Measured properties

| composition | linear thermal expansion coefficient [10⁻⁶/K], experimental |
|---|---|
| Ti (1008 K) | 9.7 |
| SiO2 (quartz) | 12 |
| Ca12Mg6Fe2Al2Si24O72 (augite, natural mineral, along b, 298 K) | 14 |
| LaAlO3 | 11 |
| Mg2SiO4 (ceramic, forsterite, 1100 K) | 13 |
| WC (bulk) | 5 |
| Mg2Al4Si5O18 (ceramic, cordierite, 773 K) | 3.5 |
| La0.40Sr0.60Ga0.40Fe0.60O3 (approximate, oxygen-deficient (O3-delta)) | 12 |
| Cu (phosphorus-deoxidised commercial copper, 293 to 573 K) | 18 |
| Zr (along c, 293 K) | 6.4 |
| SiC (polycrystal, α, 293 K) | 3.7 |
| Mn (α) | 22 |